formula	quadrupole splitting (measured) [mm/s]
FeGe (P213, cubic B20 (FeSi type), e2qQ/2, for Fe, 80 K)	0.16
FeN0.111 (Fm-3m, austenite, Fe with one nearest N, none in second shell (ordered-model fit), for Fe)	0.67